Measured properties

By experiment, one obtains for Tb (α, 150 K) a linear thermal expansion coefficient of 4.6 10⁻⁶/K.
By experiment, one obtains for SiC (hexagonal (α), along c, 1773 K) a linear thermal expansion coefficient of 4.9 10⁻⁶/K.
Measurements on Nd2(WO4)3 (monoclinic, mean linear) yield a linear thermal expansion coefficient of 8 10⁻⁶/K.
Measurements on La0.9Sr0.1CrO3 (ceramic, 1273 K) yield a linear thermal expansion coefficient of 11 10⁻⁶/K.
Measurements on Cr4B (293 to 1373 K) yield a linear thermal expansion coefficient of 8.2 10⁻⁶/K.
Measurements on BeO (ceramic, not stated whether mean up to T, 1273 K) yield a linear thermal expansion coefficient of 9.1 10⁻⁶/K.
Measurements on Ti (273 to 373 K) yield a linear thermal expansion coefficient of 7.6 10⁻⁶/K.
Measurements on Mo2C (β, hexagonal, along c, 290 to 543 K) yield a linear thermal expansion coefficient of 8.9 10⁻⁶/K.
Measurements on Re (hcp) yield a linear thermal expansion coefficient of 6.7 10⁻⁶/K.
By experiment, one obtains for ZrSiO4 (zircon, 298 to 1273 K) a linear thermal expansion coefficient of 4.6 10⁻⁶/K.
Measurements on Cu2O (293 to 973 K) yield a linear thermal expansion coefficient of 3.5 10⁻⁶/K.
By experiment, one obtains for LaCr0.8Ni0.2O3 (ceramic) a linear thermal expansion coefficient of 11 10⁻⁶/K.
Measurements on C (diamond, 1600 K) yield a linear thermal expansion coefficient of 5.8 10⁻⁶/K.
Measurements on Cr (373 K) yield a linear thermal expansion coefficient of 7.7 10⁻⁶/K.
Measurements on TiSi2 yield a linear thermal expansion coefficient of 12 10⁻⁶/K.
Measurements on Zn (approximate value, in the basal plane) yield a linear thermal expansion coefficient of 13 10⁻⁶/K.